According to lab measurements, GeBi4Te7 (conductivity mass, strongly degenerate n-type, 298 K) has an electron mass of 0.27 m_e.

In the laboratory, InP (cubic (Td)) shows an electron mass of 0.073 m_e.

In the laboratory, Ga0.47In0.53As (band-edge, corrected for non-parabolicity and polaron, from InAs-like phonon series, 97 K) shows an electron mass of 0.041 m_e.

In the laboratory, Ga0.27In0.73As0.60P0.40 shows an electron mass of 0.053 m_e.

According to lab measurements, Pb0.94Mn0.06Te (Fm-3m, 5e+19 carriers per cm³, NaCl type, conductivity mass, n-type) has an electron mass of 0.097 m_e.

In the laboratory, GaN0.0013As0.9987 (film, 6.4e+18 carriers per cm³, density-of-states, at Fermi level, heavily n-type, 298 K) shows an electron mass of 0.036 m_e.

In the laboratory, PbTe (band curvature mass, one valley, longitudinal, 298 K) shows an electron mass of 0.21 m_e.

According to lab measurements, BaTiO3 has an electron mass of 6.5 m_e.

According to lab measurements, GaP (camel's-back, strongly nonparabolic band, longitudinal) has an electron mass of 7.25 m_e.

In the laboratory, Mg2Si0.2Sn0.8 (1.8e+20 carriers per cm³, density-of-states, from Sommerfeld coefficient, Sb-doped (y = 0.015)) shows an electron mass of 1.26 m_e.

According to lab measurements, Ga0.47In0.53As (extrapolated to 0 K, 0 K) has an electron mass of 0.041 m_e.

According to lab measurements, PbSe (Fm-3m, rock salt, L valley, transverse, 4.2 K) has an electron mass of 0.04 m_e.